Experimental results

CsF (5p3/2, for Cs) by measurement -> core-level binding energy 12.2 eV
Tb2O3 (3d3/2, for Tb) by measurement -> core-level binding energy 1276 eV
Fe4(P2O7)3 (P 2p, C 1s reference 285 eV, for P) by measurement -> core-level binding energy 133.7 eV
Li2Si2O5 (polycrystal, Si 2p, glass ceramic crystallized at 1 atm, for Si) by measurement -> core-level binding energy 102.7 eV
CuO (film, Cu 2p3/2, fitted component in mixed corrosion film, for Cu) by measurement -> core-level binding energy 933.9 eV
Sb2S3 (3d5/2, for Sb) by measurement -> core-level binding energy 529.5 eV
Ag2SO4 (3d5/2, for Ag) by measurement -> core-level binding energy 368.1 eV
MoO3 (powder, α, orthorhombic, 1s, for O) by measurement -> core-level binding energy 530.5 eV
W (3s1/2, for W) by measurement -> core-level binding energy 2820 eV
Ca10(PO4)6(OH)2 (film, 2s, sputtered in O2, C 1s at 284.6 eV, for Ca) by measurement -> core-level binding energy 438.7 eV
C3N4 (graphitic, N 1s, C=N-C nitrogen, adventitious C 1s at 284.8 eV, for N) by measurement -> core-level binding energy 398.6 eV
Cu2O (film, 2p3/2, underlying layer after sputtering, device annealed at 673 K, for Cu) by measurement -> core-level binding energy 932.6 eV